Laboratory data

[lab-measured] AmTe (Fm-3m, NaCl type): unit cell = a = 6.171 Å
[lab-measured] Cs2Al2P2O9 (triclinic): unit cell = a = 4.925 Å, b = 7.121 Å, c = 8.066 Å
[lab-measured] ThO2 (powder): unit cell = a = 5.597 Å
[lab-measured] NdSrMnO4 (I4/mmm, K2NiF4 type): unit cell = a = 3.768 Å, c = 12.98 Å
[lab-measured] Sr3GaP3 (orthorhombic, 200 K): unit cell = a = 18.786 Å, b = 6.387 Å, c = 12.403 Å
[lab-measured] ZnGa2Se4 (defect chalcopyrite or defect stannite, 298 K): unit cell = a = 5.48 Å, c = 10.9 Å
[lab-measured] TiFe (Pm-3m, powder, CsCl type, nanocrystalline, mechanically alloyed and annealed at 700 C): unit cell = a = 2.973 Å
[lab-measured] KTmP4O12 (β): unit cell = a = 7.75 Å, b = 12.27 Å, c = 10.47 Å
[lab-measured] NaNbO3 (P4/mbm, phase II, tetragonal, 873 K): unit cell = a = 5.564 Å, c = 3.943 Å
[lab-measured] Ba4Ru1.1Mn1.9O10: unit cell = a = 5.735 Å, b = 13.148 Å, c = 12.855 Å
[lab-measured] Cu6GeWSe8 (polycrystal, hexagonal): unit cell = a = 7.865 Å, c = 12.928 Å
[lab-measured] SrFe0.25Ti0.75O3 (powder, cubic perovskite, annealed in air, 298 K): unit cell = a = 3.903 Å